Laboratory data

ZnO (P63mc, wurtzite, C exciton, melt-grown) was studied experimentally, and its exciton binding energy equals 0.0561 eV. CdSe (n = 1 direct exciton) was studied experimentally, and its exciton binding energy equals 0.015 eV. As measured, Kr (solid, Frenkel exciton, gap minus lowest exciton energy) is found to have an exciton binding energy of 1.5 eV. ZnO (P63mc, wurtzite, B exciton, vapor-grown) was studied experimentally, and its exciton binding energy equals 0.0566 eV.